Some typical values of the band gap are 0.26 eV for MnO2 (β) and 2.12 eV for ferrous orthotitanate.